{"formula": "FePO4(H2O)2 (strengite)", "source": "measured", "unit cell": "a = 10.12 Å, b = 9.89 Å, c = 8.72 Å"}
{"formula": "Tl3BiCl6 (steropesite)", "source": "measured", "unit cell": "a = 26.69 Å, b = 15.13 Å, c = 13.01 Å"}
{"formula": "Y (P63/mmc, hcp, 298 K)", "source": "measured", "unit cell": "a = 3.64 Å, c = 5.74 Å"}
{"formula": "CaSrFe1.5Mn0.5O5 (brownmillerite)", "source": "measured", "unit cell": "a = 5.56 Å, b = 15.46 Å, c = 5.42 Å"}
{"formula": "PrCs(PO3)4 (type VI)", "source": "measured", "unit cell": "a = 7.16 Å, b = 9.19 Å, c = 8.81 Å"}
{"formula": "Y3Ni7B2 (P63/mmc, 298 K)", "source": "measured", "unit cell": "a = 5.13 Å, c = 14.34 Å"}
{"formula": "La10Si5FeO26.5 (P63/m, apatite)", "source": "measured", "unit cell": "a = 9.74 Å, c = 7.23 Å"}
{"formula": "Nb0.9Hf0.1 (cubic, arc-melted)", "source": "measured", "unit cell": "a = 3.32 Å"}
{"formula": "TiSe2 (P-3m1, CdI2 type)", "source": "measured", "unit cell": "a = 3.53 Å, c = 6 Å"}
{"formula": "Y5S7 (monoclinic)", "source": "measured", "unit cell": "a = 12.67 Å, b = 3.81 Å, c = 11.45 Å"}
{"formula": "Ag0.38Pb3.23Sb0.38Te4 (tetragonal)", "source": "measured", "unit cell": "a = 4.55 Å, c = 6.43 Å"}
{"formula": "Ga0.935Sb0.065N (P63mc, film, wurtzite)", "source": "measured", "unit cell": "a = 3.21 Å, c = 5.23 Å"}
{"formula": "V3Hg (Pm-3n, A15)", "source": "measured", "unit cell": "a = 4.94 Å"}
{"formula": "Pd0.25Ag0.75 (298 K)", "source": "measured", "unit cell": "a = 4.03 Å"}
{"formula": "CdP2 (α, orthorhombic, oP12)", "source": "measured", "unit cell": "a = 9.9 Å, b = 5.41 Å, c = 5.17 Å"}
{"formula": "ZrP2O7 (Pa-3, K6_1 type)", "source": "measured", "unit cell": "a = 8.22 Å"}
{"formula": "Tl6Ge2Te6 (triclinic)", "source": "measured", "unit cell": "a = 9.46 Å"}
{"formula": "NH4IO3 (orthorhombic)", "source": "measured", "unit cell": "a = 6.41 Å, b = 9.17 Å, c = 6.38 Å"}
{"formula": "ReCl4 (monoclinic)", "source": "measured", "unit cell": "a = 6.37 Å, b = 6.28 Å, c = 12.16 Å"}
{"formula": "(CdSO4)3(H2O)8 (monoclinic)", "source": "measured", "unit cell": "a = 9.47 Å, b = 11.84 Å"}
{"formula": "Ni45.3Fe5.3Mn23.8Ga25.6 (polycrystal, cubic austenite, 298 K)", "source": "measured", "unit cell": "a = 5.83 Å"}
{"formula": "Fe4Be3(SiO4)3S (danalite)", "source": "measured", "unit cell": "a = 8.2 Å"}
{"formula": "Mo2N (β (L'6))", "source": "measured", "unit cell": "a = 4.18 Å, c = 4.02 Å"}
{"formula": "KAlSi2O6(H2O) (potassium analcite, cubic)", "source": "measured", "unit cell": "a = 13.8 Å"}